Experimental results

[lab-measured] Os: work function = 5.93 eV
[lab-measured] MoSe2 (film, multilayer saturation value (bulk-like), on graphene/SiC, in air at 20% humidity, relative to graphene): work function = 4.5 eV
[lab-measured] Pt (Fm-3m, (111) face, fcc): work function = 5.93 eV
[lab-measured] CrB (extrapolated to 0 K from linear high-temperature dependence): work function = 3.02 eV
[lab-measured] Nb: work function = 4.33 eV
[lab-measured] Tc (polycrystal): work function = 4.58 eV
[lab-measured] Pd (Fm-3m, fcc (A1)): work function = 4.85 eV
[lab-measured] Mo (atomically clean surface): work function = 4.3 eV